CsInSn2S6
Band-gap energy: 2.47 eV

tritin tetraoxide
Band-gap energy: 2.9 eV

TlSn2I5
Band-gap energy: 2.14 eV

SrCdSnS4
Band-gap energy: 2.05 eV

Pd3Sn2
Band-gap energy: 0 eV

Ce2Sn5
Band-gap energy: 0 eV